Reported measurements

## AgAsS2 (amorphous, bulk glass, dark, self-diffusion, for Ag)
Experimental results
activation energy of diffusion: 0.55 eV